Ge₂Y has a band gap of 0 eV. It is a metal. The conduction band of Na₂In₂GeSe₆ lies approximately 2.47 eV above its valence band.